HfO2 (ceramic, technical insulator ceramic, not fully dense, 300 K) by measurement -> thermal conductivity 1.5 W/(m K)
(In2O3)0.71(ZnO)0.29 (amorphous, film, lattice part, electron part subtracted by Wiedemann-Franz; 200 nm film; composition is that of sputtering target) by measurement -> thermal conductivity 1.85 W/(m K)
Pb0.90Sn0.10S (4.5e+19 carriers per cm³, total, n-type, 1% Sb-doped, 298 K) by measurement -> thermal conductivity 2.6 W/(m K)
TiO2 (ceramic, approximate, 1473 K) by measurement -> thermal conductivity 3.3 W/(m K)
Sn (white, 293 K) by measurement -> thermal conductivity 63 W/(m K)
Ti by measurement -> thermal conductivity 17.6 W/(m K)
Ga2O3 (β, along [-201]) by measurement -> thermal conductivity 13.3 W/(m K)
C (graphite, pyrolytic graphite/HOPG, along c) by measurement -> thermal conductivity 8 W/(m K)
Zn by measurement -> thermal conductivity 102.4 W/(m K)
Fe (173 K) by measurement -> thermal conductivity 99.37 W/(m K)
Bi2Te3 (along c) by measurement -> thermal conductivity 0.58 W/(m K)
Zn (pure, redistilled, cast, 173 K) by measurement -> thermal conductivity 114 W/(m K)
(La0.2Ce0.2Nd0.2Sm0.2Eu0.2)PO4 (P21/c, ceramic, monazite, 298 K) by measurement -> thermal conductivity 2.08 W/(m K)
Al2O3 (film, average for thick films, up to 85 um) by measurement -> thermal conductivity 0.73 W/(m K)
Th (77 K) by measurement -> thermal conductivity 50 W/(m K)
Al (approximate, 298 K) by measurement -> thermal conductivity 220 W/(m K)
PuBe13 (300 K) by measurement -> thermal conductivity 90 W/(m K)
Sn (173 K) by measurement -> thermal conductivity 74.4 W/(m K)
CdTe (zincblende, 298 K) by measurement -> thermal conductivity 7.5 W/(m K)
BN (hexagonal, pyrolytic BN, along c, 1033 K) by measurement -> thermal conductivity 1.05 W/(m K)
NbBe12 (polycrystal, 922 K) by measurement -> thermal conductivity 30.6 W/(m K)
Pb (150 K) by measurement -> thermal conductivity 37.7 W/(m K)
Al2O3 (R-3c, ceramic, α (corundum), about 99% pure, 293 K) by measurement -> thermal conductivity 33.1 W/(m K)
Pb (Fm-3m, fcc) by measurement -> thermal conductivity 33 W/(m K)